Mg3(PO4)2 (farringtonite, calculated crystallographic density) by measurement -> density 2.8 g/cm³
NaCl (Fm-3m, halite, 298 K) by measurement -> density 2.2 g/cm³
CaB3O5(OH) (P21/c, fabianite) by measurement -> density 2.8 g/cm³
BiAsO4 (rooseveltite, monazite type) by measurement -> density 6.7 g/cm³
Ce (specific gravity 60/60 F, 289 K) by measurement -> density 6.9 g/cm³
SbF3 (printed as specific gravity) by measurement -> density 4.4 g/cm³
TiH2 by measurement -> density 3.8 g/cm³
CsI (Pm-3m, CsCl type, 295 K) by measurement -> density 4.5 g/cm³
Ba6Nb2O11 by measurement -> density 6 g/cm³
CuO (C2/c, tenorite, from X-ray cell) by measurement -> density 6.5 g/cm³
MgS by measurement -> density 2.7 g/cm³
Cu2S (α, orthorhombic) by measurement -> density 5.8 g/cm³
CaCO3 (Pnma, aragonite, given as specific gravity) by measurement -> density 3 g/cm³
Co3(NH3)8(OH)2(NO2)2(CN)2(ClO4)3(NaClO4)(H2O)2 (C2, X-ray density) by measurement -> density 2.1 g/cm³
Mn2(OH)3Cl (Pnma, kempite, measured specific gravity) by measurement -> density 2.9 g/cm³
Mg2Sn (Fm-3m) by measurement -> density 3.6 g/cm³
PbFe2Zn(SO4)2(OH)6 (beaverite-(Zn), trigonal) by measurement -> density 4.2 g/cm³
BaI2(H2O)7.5 by measurement -> density 2.6 g/cm³
SrCl2 (cubic, listed as specific gravity) by measurement -> density 3.1 g/cm³
TiO (298 K) by measurement -> density 5 g/cm³
NiAl (Pm-3m, B2 (CsCl type), stoichiometric) by measurement -> density 5.9 g/cm³
Al2(PO4)(SO4)(OH)(H2O)9 (sanjuanite, monoclinic, calculated from X-ray cell) by measurement -> density 1.9 g/cm³
UHg3 (hexagonal) by measurement -> density 15 g/cm³
K2Cd(CN)4 (cubic crystals) by measurement -> density 1.8 g/cm³
SiO2 (amorphous, synthetic silica glass) by measurement -> density 2.2 g/cm³
Li(N2H5)BeF4 (Pna21) by measurement -> density 1.9 g/cm³
PdS (298 K) by measurement -> density 6.6 g/cm³
Ru (293 K) by measurement -> density 12 g/cm³
ErIr3B2 (C2/m, calculated from unit cell) by measurement -> density 16 g/cm³
Ho3Al5O12 (Ia-3d, garnet) by measurement -> density 6.3 g/cm³
K2Si4O9(H2O) (orthorhombic) by measurement -> density 2.4 g/cm³
Sb2S3 (orthorhombic) by measurement -> density 4.6 g/cm³